{"formula": "AlN (film, at 632.8 nm, thermal CVD at 800-1200 C, oxygen <5%)", "source": "measured", "refractive index": 2.05}
{"formula": "CdS (uniaxial form, typical value, in the basal plane)", "source": "measured", "refractive index": 2.483}
{"formula": "CaCuSi4O10 (P4/ncc, at 589 nm, cuprorivaite, in the basal plane)", "source": "measured", "refractive index": 1.636}
{"formula": "ZnSe (F-43m, at 10600 nm, zincblende)", "source": "measured", "refractive index": 2.3}
{"formula": "NH4H2AsO4 (at 589.3 nm, in the basal plane)", "source": "measured", "refractive index": 1.576}
{"formula": "(NPCl2)6 (triclinic, greatest principal value)", "source": "measured", "refractive index": 1.65}
{"formula": "SiO2 (at 400 nm, alpha-quartz, along c, 298 K)", "source": "measured", "refractive index": 1.567}
{"formula": "ZrSiO4 (mean index, rounded)", "source": "measured", "refractive index": 2}
{"formula": "LiNbO3 (at 1060 nm, along c)", "source": "measured", "refractive index": 2.152}
{"formula": "ZrO2 (film, at 550 nm, reactive ion plated, low substrate temperature)", "source": "measured", "refractive index": 2.18}
{"formula": "Be3Al2Si6O18 (at 589 nm, beryl, aquamarine variety, along c)", "source": "measured", "refractive index": 1.574}
{"formula": "GaAs (at 413.2 nm, 298 K)", "source": "measured", "refractive index": 4.509}
{"formula": "NiSeO4(H2O)6 (at 589 nm, tetragonal, single value listed)", "source": "measured", "refractive index": 1.5393}
{"formula": "Al2O3 (at 589 nm, ruby, Cr-doped)", "source": "measured", "refractive index": 1.779}
{"formula": "LiNbO3 (at 1550 nm)", "source": "measured", "refractive index": 2.21}
{"formula": "Ba2Ce(CO3)3F (at 589 nm, middle principal value)", "source": "measured", "refractive index": 1.724}
{"formula": "CsBH4 (at 589 nm)", "source": "measured", "refractive index": 1.498}
{"formula": "YVO4 (at 1341.4 nm, in the basal plane)", "source": "measured", "refractive index": 1.9498}
{"formula": "NaMnMgSnBe2(OH)(SiO4)3 (Imma, at 589 nm, sverigeite, least principal value)", "source": "measured", "refractive index": 1.678}
{"formula": "Na2HAsO4(H2O)12 (at 535 nm, monoclinic, greatest principal value)", "source": "measured", "refractive index": 1.4545}
{"formula": "TiO2 (P42/mnm, at 517 nm, rutile, in the basal plane)", "source": "measured", "refractive index": 2.6795}
{"formula": "KAl3Si3O10(OH)2 (at 589 nm, muscovite, least principal value)", "source": "measured", "refractive index": 1.552}
{"formula": "CaAl4O7 (at 589 nm, greatest principal value)", "source": "measured", "refractive index": 1.651}
{"formula": "SiO2 (amorphous, film, at 632.8 nm, CVD from TEOS at 700 °C)", "source": "measured", "refractive index": 1.46}